strontium stannate (SrSnO3)
Band gap: 4.16 eV

SrPtGe3
Band gap: 0 eV